Laboratory data

formula & method & melting point [°C] \\
\hline
IF5 & experiment & 10 \\
ZrC (cubic face-centred) & experiment & 3530 \\
KH2PO4 & experiment & 273 \\
H2 (solid) & experiment & -259.16 \\
H2Te & experiment & -51.2 \\
LaCl3 (hexagonal, Ce-doped scintillator crystal) & experiment & 859 \\
Cr(NO3)3(H2O)7.5 (monoclinic) & experiment & 100 \\
Ta5Si3 (approximate) & experiment & 2499 \\
Fe2SiO4 & experiment & 1198 \\
NaPO3 & experiment & 600 \\
KGaCl4 & experiment & 228 \\
S (orthorhombic, natural mineral) & experiment & 108 \\
BaCdGeS4 (orthorhombic) & experiment & 921 \\
Mn3O4 (spinel) & experiment & 1564 \\
K0.4Na0.6OH (solid solution at melting-curve minimum) & experiment & 185 \\
Kr (solid) & experiment & -157.38 \\